Measured properties

compound, source, melting point [°C]
"CuCdGaTe3 (F-43m, sphalerite, incongruent)", measured, 897
"Y3Al5O12 (Ia-3d, garnet, Ce-doped, approximate)", measured, 1960
VB (orthorhombic), measured, 2570
CrB2, measured, 2130
BiI3 (trigonal layered), measured, 408
PdAs2, measured, 800
"Tl9BiTe6 (I4/mcm, polycrystal, congruent)", measured, 540
"Pr2SnS5 (orthorhombic, incongruent)", measured, 770